| Compound | E_g (eV) |
|---|---|
| Os₄Al₁₃ | 0 |
| AgAlTe₂ | 2.27 |
| Al0.4Ga0.6Sb | 1.16 |
| Mn₃AlN | 0 |
| YbAlB₄ | 0 |
| CuAlTe₂ | 2.06 |